[experimental] BeO (ceramic, at 1 MHz, 99.5% BeO, 2.9 g/cm3, 298 K): static permittivity = 7.1
[experimental] HfO2 (film, monoclinic, approximate, sputtered on Si at 600 C): static permittivity = 22
[experimental] BaCO3 (at 167 kHz): static permittivity = 8.5
[experimental] Sr2Bi4Ti5O18 (ceramic, ordinarily fired, nonoriented, 298 K): static permittivity = 296
[experimental] (Bi1.5Zn0.5)(Zn0.5Nb1.5)O7 (Fd-3m, film, cubic pyrochlore, sol-gel film fired at 700 °C): static permittivity = 130
[experimental] LiNbO3 (constant stress (unclamped), along c): static permittivity = 29
[experimental] SnO2 (P42/mnm, rutile, along c): static permittivity = 9
[experimental] InP (F-43m, zincblende, at constant strain): static permittivity = 12